compound & method & breakdown field [kV/cm] \\
\hline
Bi0.46Na0.46Ba0.08TiO3 (film, at 1 kHz, sol-gel film about 1200 nm thick, 298 K) & experiment & 1110 \\
CaTiO3 (ceramic, conventionally sintered) & experiment & 435 \\
Bi0.475Na0.475Ba0.05TiO3 (film, at 1 kHz, sol-gel film about 1200 nm thick, 298 K) & experiment & 1230 \\
Na0.46Bi0.46Ca0.08Ti0.92Hf0.08O3 (ceramic, critical field in P-E loops at 20 Hz, mixed R3c and P4bm, nominal composition) & experiment & 140 \\
SiO2 (amorphous, intrinsic dielectric strength, fused silica, 298 K) & experiment & 5000 \\
MgTiO3 (50 Hz AC, maximum value, 293 K) & experiment & 100 \\
Ca0.85Sm0.1TiO3 (ceramic, A-site vacancies) & experiment & 547 \\
Bi0.3995Na0.3995Ba0.051Sr0.15Ti0.85Al0.075Ta0.075O3 (ceramic, 0.05 mm thick) & experiment & 555 \\
Al2O3 (R-3c, ceramic, α, 60 Hz AC rms, 0.13 cm thick, 99.9% pure, grain size 1-6 um) & experiment & 181 \\
SrTiO3 (film, on La0.67Sr0.33MnO3, Au top electrode, positive field) & experiment & 6800 \\